Laboratory data

compound, source, melting point [°C]
Nd2Ni3(NO3)12(H2O)24, lab-measured, 106
"Nd2Ge3Se9 (incongruent, peritectic)", lab-measured, 700
CsF (cubic), lab-measured, 703
NbF5 (monoclinic), lab-measured, 76
Ni5Th, lab-measured, 1530
"RbTiOPO4 (orthorhombic, approximate)", lab-measured, 1000
"TeF6 (triple point, under own vapour pressure)", lab-measured, -38
"B(OH)3 (sassolite, triclinic)", lab-measured, 171
LaAl2, lab-measured, 1400
"NiBr2 (R-3m, CdCl2 type)", lab-measured, 965
Fe2SiO4 (fayalite), lab-measured, 1200
"EuY2S4 (Pnma, CaFe2O4 type)", lab-measured, 1600
ThC2, lab-measured, 2660
"W5Si3 (I4/mcm, tetragonal, congruent, approximate)", lab-measured, 2370
K3PuCl6, lab-measured, 685
Al, lab-measured, 655